Laboratory data

## C (film, graphene, p-type, MBE from graphite filament on Si-face 4H-SiC, sheet density 2e12 cm-2, in the basal plane, Hall, 298 K)
Experimental results
hole mobility: 265 cm²/(V s)

## InAs (film, 6e+18 carriers per cm³, Mg-doped p-type, MBE-grown, approximate, 300 K)
Experimental results
hole mobility: 150 cm²/(V s)

## CdTe (cubic, melt-grown in Cd atmosphere)
Experimental results
hole mobility: 50 cm²/(V s)

## CuInSe2 (I-42d, chalcopyrite)
Experimental results
hole mobility: 50 cm²/(V s)

## C (adamantine, Hall, 300 K)
Experimental results
hole mobility: 1550 cm²/(V s)

## LaCuOSe (film, 1.7e+21 carriers per cm³, Mg-doped, degenerate p-type, epitaxial film, Hall, 298 K)
Experimental results
hole mobility: 3.4 cm²/(V s)

## CdTe (cubic, 300 K)
Experimental results
hole mobility: 65 cm²/(V s)

## InP (LEC pulled, 298 K)
Experimental results
hole mobility: 120 cm²/(V s)

## GaN (film, 3e+17 carriers per cm³, Mg-doped p-type, annealed at 700 C)
Experimental results
hole mobility: 10 cm²/(V s)

## ZnS (P63mc, wurtzite)
Experimental results
hole mobility: 5 cm²/(V s)

## GaAs (F-43m, zincblende, intrinsic, 77 K)
Experimental results
hole mobility: 4000 cm²/(V s)

## SiC (6H)
Experimental results
hole mobility: 90 cm²/(V s)

## InAs (F-43m, zincblende, approximate, doping below 1e15 cm-3, 300 K)
Experimental results
hole mobility: 480 cm²/(V s)

## Ge (Fd-3m, diamond, intrinsic, 300 K)
Experimental results
hole mobility: 2000 cm²/(V s)

## Sb2Te3 (film, 8.5e+19 carriers per cm³, p-type, no Te nanoparticles, Hall)
Experimental results
hole mobility: 33.6 cm²/(V s)

## Sb2Te3 (film, 7.7e+19 carriers per cm³, p-type, stoichiometric polycrystalline thin film, Hall, 298 K)
Experimental results
hole mobility: 11.7 cm²/(V s)

## C (diamond, approximate, 300 K)
Experimental results
hole mobility: 1600 cm²/(V s)

## Zn3P2 (tetragonal)
Experimental results
hole mobility: 20 cm²/(V s)

## Ge (doping 1e15 cm-3, 300 K)
Experimental results
hole mobility: 1900 cm²/(V s)

## GaAs (F-43m, 1e+18 carriers per cm³, zincblende, 298 K)
Experimental results
hole mobility: 150 cm²/(V s)

## CdTe (298 K)
Experimental results
hole mobility: 90 cm²/(V s)

## FeCr2S4 (Fd-3m, polycrystal, spinel, p-type, hot-pressed, >90% dense, Hall, 298 K)
Experimental results
hole mobility: 0.1 cm²/(V s)

## BiCuSe0.98Te0.02O (polycrystal, 5.8e+18 carriers per cm³, Hall, 298 K)
Experimental results
hole mobility: 3.98 cm²/(V s)

## ZnSnAs2 (p-type, relatively pure sample, 300 K)
Experimental results
hole mobility: 190 cm²/(V s)